Measured properties

Si (4e+13 carriers per cm³, intrinsic, read from graph, 423 K) by measurement -> hole mobility 0.022 m²/(V s)
InSb (F-43m, zincblende, 77 K) by measurement -> hole mobility 1 m²/(V s)
PbTe (p-type, carrier density below 1e19 cm-3, average over light and heavy holes, Hall, 298 K) by measurement -> hole mobility 0.085 m²/(V s)
PbTe (film, p-type, highest obtained, epitaxial on BaF2, 77 K) by measurement -> hole mobility 1 m²/(V s)
Pb0.78Sn0.22Te (film, 2.8e+17 carriers per cm³, p-type, In-doped epitaxial layer, Hall, 77 K) by measurement -> hole mobility 4.1 m²/(V s)